Measured properties

When Pu2O3 (β, hexagonal) is measured, the magnetic order is antiferromagnetic.

Researchers measured La0.5Sr0.5MnO3 and found that its magnetic order is antiferromagnetic.

When FeP is measured, the magnetic order is antiferromagnetic.

Researchers measured PuH3 (hexagonal) and found that its magnetic order is ferromagnetic.

Researchers measured Sr2IrO4 (undoped, insulating) and found that its magnetic order is antiferromagnetic.

Researchers measured Gd(OH)3 and found that its magnetic order is antiferromagnetic.

When VBr2 (P-3m1, triangular) is measured, the magnetic order is antiferromagnetic.

When La2CuO4 (undoped parent phase) is measured, the magnetic order is antiferromagnetic.

Researchers measured RbMnF3 (Pm-3m, cubic, G-type) and found that its magnetic order is antiferromagnetic.

When ErNiAl4 is measured, the magnetic order is antiferromagnetic.

When Bi1.91Mn0.09Te3 (Mn moments, easy axis perpendicular to surface) is measured, the magnetic order is ferromagnetic.

Researchers measured Mn1.2Zn1.2Sn0.6O4 (Fd-3m, spinel) and found that its magnetic order is ferrimagnetic.